Experiments find that Ca2Mg5Si8O22(OH)2 (tremolite) has a thermal conductivity of 4.78 W/(m K).